formula, source, smallest direct gap [eV]
"WS2 (exciton transition at K point, optical absorption, 5 K)", lab-measured, 1.9
"ZnFe2O4 (Fd-3m, ceramic, spinel, optical, partially inverted spinel, diffuse reflectance)", lab-measured, 2.3
Si, lab-measured, 3.5
"SnO (film, α (PbO structure), epitaxial film, direct allowed plot, approximate, optical absorption)", lab-measured, 2.7
"CdGaInS4 (optical absorption edge, 77 K)", lab-measured, 2.9
Si, lab-measured, 3.2
CdO, lab-measured, 2.3
"Si (Fd-3m, diamond, at zone centre, Γ25'v to Γ15c)", lab-measured, 3.4
InSe (hexagonal layered), lab-measured, 1.4
"GaAs0.295P0.705 (film, n~1e17 cm-3, optical, 295 K)", lab-measured, 2.4
"GaS (approximate one-photon absorption edge, 298 K)", lab-measured, 2.8
"C (Fd-3m, diamond, 298 K)", lab-measured, 7.2
"CdIn2S4 (reflectivity, 300 K)", lab-measured, 2.5
Si (approximate), lab-measured, 3.4
"GaP0.5As0.5 (polycrystal, 1e+17 carriers per cm³, electroreflectance, 300 K)", lab-measured, 2.0
"Cu2S (film, γ (chalcocite), transmission and reflection, 300 K)", lab-measured, 1.7